Reported measurements

Task: give the experimental result for V5Si3 (I4/mcm, W5Si3 type).
Answer: unit cell a = 9.41 Å, c = 4.747 Å

Task: give the experimental result for Ru (hcp, 298 K).
Answer: unit cell a = 2.7 Å, c = 4.27 Å

Q: What unit cell has been measured for Al13Co4 (orthorhombic tau^2-Al13Co4 (III))?
A: a = 52 Å, b = 8.1 Å, c = 38 Å.

Task: give the experimental result for Tl (P63/mmc, α-hcp, along c).
Answer: unit cell c = 5.531 Å

Q: What unit cell has been measured for Na2ZrSi4O11 (vlasovite, triclinic, below 29 C)?
A: a = 10.96 Å, b = 10.01 Å, c = 8.53 Å.

Task: give the experimental result for AlPO4 (orthorhombic (pseudotetragonal)).
Answer: unit cell b = 7.099 Å

Task: give the experimental result for CaRuO3 (GdFeO3 type).
Answer: unit cell a = 5.36 Å, b = 5.53 Å, c = 7.67 Å

Task: give the experimental result for DyCo6Ge6 (P6/mmm, YCo6Ge6 type).
Answer: unit cell a = 5.081 Å, c = 3.918 Å

Task: give the experimental result for SnS2 (P-3m1, trigonal).
Answer: unit cell a = 3.64 Å, c = 5.87 Å

Q: What unit cell has been measured for NaF (Fm-3m, NaCl type)?
A: a = 4.63 Å.

Q: What unit cell has been measured for GdRh2 (Fd-3m, MgCu2 type)?
A: a = 7.525 Å.

Task: give the experimental result for Al3Mn (orthorhombic).
Answer: unit cell a = 12.59 Å, b = 12.42 Å, c = 14.79 Å